In the laboratory, NaHSi2O5(H2O) (Fdd2, grumantite, X-ray density from cell) shows a density of 2.26 g/cm³. In the laboratory, Na2Al2Si3O10(H2O)2 (natrolite) shows a density of 2.245 g/cm³. According to lab measurements, FeO(OH) (lepidocrocite, approximate, natural mineral) has a density of 4.09 g/cm³. In the laboratory, SnS2 (berndtite) shows a density of 4.5 g/cm³. According to lab measurements, MgNH4PO4(H2O)6 (Pmn21, struvite) has a density of 1.71 g/cm³. In the laboratory, Sm2SiO4Te (orthorhombic, calculated from X-ray cell, 115 K) shows a density of 7.096 g/cm³. In the laboratory, As2Te3 (C2/m, monoclinic, 293 K) shows a density of 6 g/cm³. In the laboratory, Ga2S3 (α) shows a density of 3.65 g/cm³. In the laboratory, BiFe2(SiO4)2(OH) (bismutoferrite) shows a density of 4.47 g/cm³. In the laboratory, B6.5C shows a density of 2.44 g/cm³. According to lab measurements, BaSO4 (barite, listed as specific gravity) has a density of 4.5 g/cm³. In the laboratory, FeCl2 shows a density of 3.2 g/cm³.